Measured properties

formula & method & superconducting temperature [K] \\
\hline
Bi2Sr2Ca2Cu3O10 (Bi-2223, optimum value) & experiment & 110 \\
Mg(B0.8C0.2)2 (polycrystal, nominal composition) & experiment & 20 \\
Rh3Si5Y2 & experiment & 2.7 \\
BaPb0.75Bi0.25O3 (approximate, maximum of the solid solution) & experiment & 12 \\
HoMo6S8 (upper transition, normal again below 0.64 K) & experiment & 1.2 \\
Cr3Os (Pm-3n, Cr3Si type) & experiment & 4 \\
Ir4Lu5Si10 (Co4Sc5Si10 type (tP38)) & experiment & 3.9 \\
URu2Si2 (onset of resistivity drop) & experiment & 1.7 \\
Pd7P3 (rhombohedral, high-temperature form) & experiment & 1 \\
Pb (bulk metal) & experiment & 7.2 \\
Pb1.2Mo6Se8 (upper end of transition, lower end 3.97 K) & experiment & 4.3 \\
Sn & experiment & 3.8 \\
La (α (double hcp)) & experiment & 4.8 \\
Nb3Rh0.5Au0.5 (Pm-3n, Cr3Si type) & experiment & 6.6 \\
NbN & experiment & 16 \\
Sn (white) & experiment & 3.8 \\
YBa2Cu3O7 (slightly oxygen deficient, x below 0.1) & experiment & 93 \\
DyBa2Cu3O7 (film, 10% resistive drop, film on MgO annealed at 950 C, Dy:Ba:Cu 1:1.93:2.99) & experiment & 83 \\
Fe3Re2 (P42/mnm, D8_b) & experiment & 6.5 \\
Hg0.8Tl0.2Ba2Ca2Cu3O8 (Hg-1223, zero resistance) & experiment & 138 \\
Tc & experiment & 7.9 \\
Ag0.73Al0.27 & experiment & 0.1 \\
NbC0.83 (ordered Nb6C5, ordered) & experiment & 8.3 \\
H0.33Nb0.67 (body-centred cubic) & experiment & 7.3 \\